Values from experiment

By experiment, one obtains for Si (ion-implanted at Si-SiO2 interface, for Be) a defect level above the valence band of 0.42 eV.
By experiment, one obtains for Si (donor level, activation energy, electron-irradiated p-type Cz, for divacancy) a defect level above the valence band of 0.19 eV.
By experiment, one obtains for Ge (first acceptor level, for Au) a defect level above the valence band of 0.15 eV.
By experiment, one obtains for GaAs (F-43m, zincblende, acceptor, for Fe) a defect level above the valence band of 0.54 eV.
By experiment, one obtains for GaAs (acceptor, complex centre, approximate, for Ge) a defect level above the valence band of 0.08 eV.
By experiment, one obtains for Si (for Ga) a defect level above the valence band of 0.072 eV.
Measurements on InSb (acceptor, for Zn) yield a defect level above the valence band of 0.0099 eV.
By experiment, one obtains for Si (monovacancy, 2+/+ transition, for vacancy) a defect level above the valence band of 0.13 eV.